Reported measurements

Task: give the experimental result for Mn15Si26 (thermal gap, corrected for MnSi precipitates, Hall coefficient vs temperature, 900 to 1200 K).
Answer: band gap 0.7 eV

Task: give the experimental result for Cu2ZnSnSe4 (kesterite, direct).
Answer: band gap 1.0 eV

Q: What band gap has been measured for GaSe (low temperature, exciton energy plus binding energy, exciton spectroscopy)?
A: 2.13 eV.

Q: What band gap has been measured for CuInSe2 (direct, approximate value, from absorption edge)?
A: 1.0 eV.

Task: give the experimental result for InSb (direct, optical absorption, 5 K).
Answer: band gap 0.24 eV

Task: give the experimental result for SnO2.
Answer: band gap 3.64 eV

Q: What band gap has been measured for CdS?
A: 2.37 eV.

Task: give the experimental result for NiPS3 (C2/m, monoclinic, approximate).
Answer: band gap 1.6 eV

Q: What band gap has been measured for MoTe2 (indirect, bulk)?
A: 0.9 eV.

Task: give the experimental result for InSb (direct, 300 K).
Answer: band gap 0.17 eV

Q: What band gap has been measured for CuGaS2 (I-42d, chalcopyrite, 298 K)?
A: 2.5 eV.

Task: give the experimental result for ZnSnSb2 (I-42d, chalcopyrite).
Answer: band gap 0.3 eV

Task: give the experimental result for WSe2 (monolayer, 1T', MBE-grown, approximate, spin-orbit gap, ARPES).
Answer: band gap 0.12 eV

Task: give the experimental result for Si (amorphous, film, hydrogenated, from silane).
Answer: band gap 1.7 eV

Task: give the experimental result for LiGaGe2S6 (orthorhombic).
Answer: band gap 3.52 eV

Task: give the experimental result for AlAs (F-43m, sphalerite, 298 K).
Answer: band gap 2.23 eV

Q: What band gap has been measured for K2EuGeSe5 (monoclinic)?
A: 1.84 eV.

Q: What band gap has been measured for LiCl (Fm-3m, NaCl structure)?
A: 9.4 eV.

Task: give the experimental result for SiO2 (amorphous, approximate).
Answer: band gap 8.9 eV

Q: What band gap has been measured for SiC (β, exciton energy gap, low temperature, exciton binding energy not added)?
A: 2.39 eV.

Q: What band gap has been measured for SiC (R3m, 15R, 77 K)?
A: 3.02 eV.

Task: give the experimental result for Cs2MgGe3Se8 (orthorhombic).
Answer: band gap 2.04 eV

Q: What band gap has been measured for InAs (low-temperature value)?
A: 0.42 eV.

Task: give the experimental result for CdTe (direct, average of two measurements at liquid helium temperature, free exciton absorption, 4 K).
Answer: band gap 1.61 eV

Task: give the experimental result for LiCaAlF6 (P-31c, Li2ZrF6 type).
Answer: band gap 12.65 eV

Q: What band gap has been measured for PbSe (halite, 0 K)?
A: 0.16 eV.

Q: What band gap has been measured for Bi3O4Cl (powder, indirect)?
A: 2.79 eV.

Q: What band gap has been measured for Mg3Pb3TeP2O14 (trigonal)?
A: 4.96 eV.

Q: What band gap has been measured for Cd2Hg2Br2S2 (orthorhombic)?
A: 2.41 eV.

Q: What band gap has been measured for ZnTe (F-43m, zincblende, low temperature, from optical absorption edge)?
A: 2.39 eV.

Task: give the experimental result for BiOBr.
Answer: band gap 2.7 eV

Q: What band gap has been measured for K4Nb6O17 (powder)?
A: 3.4 eV.